According to lab measurements, Ni10P3Sn5 (T3, triclinic Ni10P3Sn5 type) has a unit cell of a = 6.48 Å.

In the laboratory, K3Co(CN)6 (monoclinic) shows a unit cell of a = 7.1 Å, b = 10.4 Å, c = 8.4 Å.

According to lab measurements, Pr2Co3Ge5 (U2Co3Si5 type) has a unit cell of a = 9.783 Å, b = 11.896 Å, c = 5.831 Å.

According to lab measurements, Al0.4227Ir0.2222Nb0.3550 (P63/mcm, A' phase, MgZn2 superstructure) has a unit cell of a = 8.84 Å, c = 8.22 Å.

According to lab measurements, Na7Np6F31 (R-3, Na7Zr6F31 type, rhombohedral, hexagonal axes, along a) has a unit cell of a = 14.64 Å.

In the laboratory, Ti3Pt (Pm-3n, A15) shows a unit cell of a = 5.033 Å.

In the laboratory, LiYF4 (I41/a) shows a unit cell of a = 5.175 Å, c = 10.74 Å.

According to lab measurements, Sr2CuO3.9 (I4/mmm, powder, K2NiF4 type) has a unit cell of a = 3.791 Å, c = 12.417 Å.